Reported measurements

[measured] TbFe6Ge6: magnetic order = antiferromagnetic
[measured] La2Mn2O7 (P2/m, monoclinic layered perovskite): magnetic order = ferromagnetic
[measured] Co2CrGa (Fm-3m, L2_1): magnetic order = ferromagnetic
[measured] CrCl3 (ferromagnetic layers coupled antiferromagnetically): magnetic order = antiferromagnetic
[measured] HoZn (Pm-3m, CsCl-structure): magnetic order = ferromagnetic
[measured] LaMnO3 (undoped, insulating): magnetic order = antiferromagnetic
[measured] RbFeBr3: magnetic order = antiferromagnetic
[measured] BaMnF4 (canted, weak ferromagnetism, easy axis b): magnetic order = antiferromagnetic
[measured] Tb2O2S (P-3m1): magnetic order = antiferromagnetic
[measured] NaNiF3 (orthorhombic perovskite): magnetic order = antiferromagnetic
[measured] MnCr2O4 (spinel, ferrimagnetic spiral, semiquantitative agreement): magnetic order = ferrimagnetic
[measured] CoCO3 (canted, weak ferromagnetism): magnetic order = antiferromagnetic
[measured] LaMnO3 (O'-orthorhombic perovskite, A-type order): magnetic order = antiferromagnetic
[measured] KCuF3: magnetic order = antiferromagnetic
[measured] TbNiSi2 (Cmcm, CeNiSi2 type): magnetic order = antiferromagnetic
[measured] V2O3 (below the metal-to-semiconductor transition): magnetic order = antiferromagnetic